## Y3Fe5O12 (octahedral Fe3+ site, for Fe, 78 K)
Measured results
hyperfine field: 54 T

## FeRh (polycrystal, bcc, antiferromagnetic phase, ribbon, for Fe, 4.2 K)
Measured results
hyperfine field: 27 T

## SrFeO2.9 (tetragonally distorted perovskite, low-field Fe site of two, for Fe, 4 K)
Measured results
hyperfine field: 29 T

## HfFe2 (Fd-3m, cubic Laves, minority Fe site, intensity ratio 3:1, for Fe, 293 K)
Measured results
hyperfine field: 18 T

## NiMnSb (F-43m, C1b half-Heusler, for Mn, 300 K)
Measured results
hyperfine field: 27 T

## Y3Fe5O12 (Ia-3d, garnet, a site, at liquid air temperature, for Fe)
Measured results
hyperfine field: 54 T

## Y3Fe5O12 (Ia-3d, garnet, tetrahedral d site, for Fe, 300 K)
Measured results
hyperfine field: 39 T

## NiFe3 (for Ni, 1.4 K)
Measured results
hyperfine field: 17 T